For rhodium diarsenide, $E_g$ = 1.15 eV.

La2Rh3Si5 is a metal, with no energy gap.